Laboratory data

composition, source, pressure derivative of the bulk modulus
"AgBr (Fm-3m, rock salt, adiabatic modulus, 298 K)", experimental, 6.8
"Mg1.78Fe0.22SiO4 (Fd-3m, ringwoodite, hydrous with 0.93 wt% H2O)", experimental, 7.9